{"formula": "Ba (200 K)", "source": "lab-measured", "thermal conductivity [W/(m K)]": 19}
{"formula": "Al2O3 (sapphire, 300 K)", "source": "lab-measured", "thermal conductivity [W/(m K)]": 46}
{"formula": "CaCO3 (R-3c, calcite, in the basal plane, 273 K)", "source": "lab-measured", "thermal conductivity [W/(m K)]": 3.5}
{"formula": "Hf (from smoothed fit to data, 1200 K)", "source": "lab-measured", "thermal conductivity [W/(m K)]": 20.96}
{"formula": "KCr(SO4)2(H2O)12 (0.2 K)", "source": "lab-measured", "thermal conductivity [W/(m K)]": 0.04}
{"formula": "Ge (n-type doped substrate, measured beneath a Ge:Mn film, 260 K)", "source": "lab-measured", "thermal conductivity [W/(m K)]": 81.2}
{"formula": "ThB4 (approximate, 1003 K)", "source": "lab-measured", "thermal conductivity [W/(m K)]": 28}
{"formula": "LiCaAlF6 (P-31c, along a)", "source": "lab-measured", "thermal conductivity [W/(m K)]": 4.6}
{"formula": "Fe (α, 100 K)", "source": "lab-measured", "thermal conductivity [W/(m K)]": 134}
{"formula": "PbSe (500 K)", "source": "lab-measured", "thermal conductivity [W/(m K)]": 1}
{"formula": "Cu (673 K)", "source": "lab-measured", "thermal conductivity [W/(m K)]": 376}
{"formula": "Si3N4 (ceramic, sintered with rare-earth and alkaline-earth oxide additives)", "source": "lab-measured", "thermal conductivity [W/(m K)]": 135}
{"formula": "Cu (maximum near 20 K, strongly purity dependent, 20 K)", "source": "lab-measured", "thermal conductivity [W/(m K)]": 12200}
{"formula": "MgCO3 (polycrystal, magnesite, average over crystal orientations, 298 K)", "source": "lab-measured", "thermal conductivity [W/(m K)]": 5.83}
{"formula": "V3Si (293 K)", "source": "lab-measured", "thermal conductivity [W/(m K)]": 13}
{"formula": "Ho (P63/mmc, hcp)", "source": "lab-measured", "thermal conductivity [W/(m K)]": 17}
{"formula": "I (orthorhombic, 297.6 K)", "source": "lab-measured", "thermal conductivity [W/(m K)]": 0.421}
{"formula": "SiO2 (quartz, in the basal plane, 524 K)", "source": "lab-measured", "thermal conductivity [W/(m K)]": 3.62}
{"formula": "W (fiber, 298 K)", "source": "lab-measured", "thermal conductivity [W/(m K)]": 168}
{"formula": "Nd (P63/mmc, α-La type, 298 K)", "source": "lab-measured", "thermal conductivity [W/(m K)]": 16.5}
{"formula": "U (473 K)", "source": "lab-measured", "thermal conductivity [W/(m K)]": 30}
{"formula": "U0.10Th0.90O2 (1500 K)", "source": "lab-measured", "thermal conductivity [W/(m K)]": 2.7}
{"formula": "Ni (99% pure, 223 K)", "source": "lab-measured", "thermal conductivity [W/(m K)]": 57.5}
{"formula": "KI (273 K)", "source": "lab-measured", "thermal conductivity [W/(m K)]": 3.06}